Experimental results

formula, source, mean surface energy [J/m²]
Bi (523 K), experimental, 0.55
Au (1123 K), experimental, 1.48
"Ag (approximate, 300 K)", experimental, 1.5
"Zn (at melting point, in argon)", experimental, 0.868
Nb (at the melting point), experimental, 2.26
"Ca(OH)2 (total surface energy (enthalpy), 296 K)", experimental, 1.18
"CaSO4(H2O)2 (powder, gypsum)", experimental, 0.04
"Fe (δ, 1723 K)", experimental, 1.95
Fe (approximate value), experimental, 1.8
"Ni (in argon, 1616 K)", experimental, 1.82
"Au (extrapolated to the melting point, 1336 K)", experimental, 1.39
"W (solid, extrapolated to melting point, 3680 K)", experimental, 2.65